Values from experiment

In the laboratory, Mg2Ca0.2Fe0.5Al5.3Si4O17.6(OH)2.4 (at 589 nm, yoderite, middle principal value) shows a refractive index of 1.691.
In the laboratory, Na3Ca(CO3)Si3Al3O12(H2O) (at 589 nm, cancrinite, along c) shows a refractive index of 1.519.
In the laboratory, B(OH)3 (at 589 nm, sassolite, greatest principal value) shows a refractive index of 1.462.
In the laboratory, Cu2ZnSnS4 (at 619.9 nm, 300 K) shows a refractive index of 2.812.
According to lab measurements, Al2SiO4F2 (at 589 nm, topaz, greatest principal value) has a refractive index of 1.6211.
According to lab measurements, SiO2 (at 1000 nm, α-quartz, along c) has a refractive index of 1.5438.
According to lab measurements, Zn3(PO4)2(H2O)4 (at 589 nm, o- form, middle principal value) has a refractive index of 1.598.
In the laboratory, SiO2 (at 589 nm, low (α) cristobalite, mean refractive index) shows a refractive index of 1.48.
According to lab measurements, Pb5(PO4)3Cl (P63/m, at 589 nm, pyromorphite, apatite type, in the basal plane) has a refractive index of 2.06.
In the laboratory, Ca2B14O23(H2O)8 (at 589 nm, ginorite, least principal value) shows a refractive index of 1.517.
In the laboratory, BeAl2O4 (chrysoberyl, Cr-doped, along c) shows a refractive index of 1.756.
According to lab measurements, NH4Cr(SO4)2(H2O)12 (at 589 nm, alum, 280 to 287 K) has a refractive index of 1.4842.